Reported measurements

| formula | standard entropy [J/(mol K)], measured |
|---|---|
| Ga2O3 (298 K) | 84.78 |
| Sb4O6 (Fd-3m, senarmontite, 298 K) | 220.8 |
| SiC (alpha hexagonal, 298 K) | 16.48 |
| AlCl3 (hexagonal, 298 K) | 110.7 |
| C (fullerene C70, 298 K) | 6.629 |
| BaCl2 (α, 298 K) | 123.6 |
| Na2O (298.15 K) | 75.06 |
| TiF4 (298.15 K) | 134 |
| Na2SO4 (298 K) | 149 |
| W5Si3 (tetragonal, 298 K) | 229.7 |
| NbC (298 K) | 35.1 |
| H4SiO4 (298 K) | 192 |
| Ca3Al2(SiO4)0.84(OH)8.64 (hydrogarnet, 298 K) | 375 |
| CaS (cubic) | 56 |
| CaSO4(H2O)2 (gypsum, 298 K) | 194.1 |
| CaMoO3 | 103.3 |
| Ag3TlS2 (298 K) | 243.8 |
| NiS (α, 298 K) | 52.93 |
| WOF4 (298 K) | 175.6 |
| SrSiO3 (298 K) | 96.6 |
| Mn(OH)2 (298 K) | 99 |
| Ca3Al2(SiO4)0.41(OH)10.36 (hydrogarnet, 298 K) | 399 |
| K4P2O7(H2O)3 (tetragonal) | 444 |
| PbO (yellow, orthorhombic, 298 K) | 68.7 |
| HgO (298 K) | 70 |
| CoAl2O4 (298 K) | 99.6 |
| Ca2Al2FeSi3O12(OH) (P21/m, epidote, 298 K) | 328.9 |
| CaTe (Fm-3m, B1, 298.15 K) | 80.8 |
| Na2O2 (298 K) | 94.8 |
| Ti5Si3 (298 K) | 217.99 |
| CaSO4(H2O)2 (gypsum (selenite), 298 K) | 194.1 |
| Ir (298 K) | 36 |